Values from experiment

Mo0.105Re0.105Ru0.527Rh0.105Ti0.158 (P63/mmc, hcp) by measurement -> superconducting temperature 2.2 K
RbBi2 (Fd-3m, C15) by measurement -> superconducting temperature 4.2 K
NdMo6Se8 (Chevrel phase, upper end of transition width, zero pressure) by measurement -> superconducting temperature 8.22 K
V3Si0.986Sb0.014 (Pm-3n, Cr3Si type) by measurement -> superconducting temperature 10.5 K
CaFe0.9Co0.1AsF (maximum Tc of the Co-doped series, x about 0.1) by measurement -> superconducting temperature 22 K
NbN (Fm-3m, B1) by measurement -> superconducting temperature 16.1 K
PdSbTe (Pa-3, C2) by measurement -> superconducting temperature 1.2 K
Hg (solid) by measurement -> superconducting temperature 4.17 K
TlSrLaCuO5 (P4/mmm, approximate maximum value) by measurement -> superconducting temperature 40 K
ZrN (powder, cubic, combustion-synthesized powder) by measurement -> superconducting temperature 9.6 K
FeTe0.8S0.2 (polycrystal, zero resistivity, exposed to air 110 days) by measurement -> superconducting temperature 7.2 K
Zr (hexagonal) by measurement -> superconducting temperature 0.5 K
YRh4B4 (P42/nmc, CeCo4B4 type, primitive tetragonal) by measurement -> superconducting temperature 11.34 K
U0.9934Th0.0066Be13 (zero field) by measurement -> superconducting temperature 0.743 K
TlBa2CaCu2O7 (nominal oxygen content) by measurement -> superconducting temperature 103 K
YBa2Cu3O7 (film, polycrystalline c-oriented on YSZ, weak-linked) by measurement -> superconducting temperature 89.2 K
K0.6Fe2Se2(NH3)0.37 by measurement -> superconducting temperature 30 K
La1.84Sr0.16CuO4 (orthorhombic, excess oxygen, hole concentration 0.22, prepared in 1 bar O2) by measurement -> superconducting temperature 38 K
Hg (solid, mean isotopic mass 200.7) by measurement -> superconducting temperature 4.15 K
KOs2O6 by measurement -> superconducting temperature 9.6 K
La3S4 (I-43d, Th3P4 type) by measurement -> superconducting temperature 8.1 K
ErRh4B4 by measurement -> superconducting temperature 9 K
HoBa2Cu4O8 (16O isotope) by measurement -> superconducting temperature 79 K
YbBa2Cu3O7 (nominal O7) by measurement -> superconducting temperature 91 K